Researchers measured BaSr2Mn2Si4O14 (taikanite) and found that its unit cell is a = 14.6 Å, b = 7.759 Å, c = 5.142 Å.
Researchers measured CaAl2Si6O16(H2O)4 (yugawaralite) and found that its unit cell is a = 6.73 Å, b = 13.95 Å, c = 10.03 Å.